Reported measurements

[measured] Li0.5Fe2Cr0.5O4 (spinel, 0 K): saturation moment per atom = 0.214 μB
[measured] Ni0.981Mo0.019 (extrapolated to 0 K): saturation moment per atom = 0.51 μB
[measured] UCoGe (approximate, along c): saturation moment per atom = 0.017 μB
[measured] TbCo2Fe2B: saturation moment per atom = 0.483 μB